{"formula": "FeRh (becomes ferromagnetic above about 300 K)", "source": "lab-measured", "magnetic order": "antiferromagnetic"}
{"formula": "Mn3Zn0.99N (polycrystal, antiperovskite)", "source": "lab-measured", "magnetic order": "antiferromagnetic"}
{"formula": "CeRh2Sn2", "source": "lab-measured", "magnetic order": "antiferromagnetic"}
{"formula": "LaFeO3 (perovskite, G type, parasitic ferromagnetism)", "source": "lab-measured", "magnetic order": "antiferromagnetic"}
{"formula": "Fe (film, fcc, ultrathin epitaxial film on Cu(100), 4-11 monolayers)", "source": "lab-measured", "magnetic order": "antiferromagnetic"}
{"formula": "Fe2O3 (γ (maghemite, defect inverse spinel))", "source": "lab-measured", "magnetic order": "ferrimagnetic"}
{"formula": "BaFe12O19 (M-type hexagonal)", "source": "lab-measured", "magnetic order": "ferrimagnetic"}
{"formula": "HoMnO3 (hexagonal, Mn sublattice)", "source": "lab-measured", "magnetic order": "antiferromagnetic"}